compound	unit cell (lab-measured)
Gd2S3 (α)	a = 7.339 Å, b = 3.932 Å, c = 15.273 Å
Cd2P2Se6 (rhombohedral)	a = 6.49 Å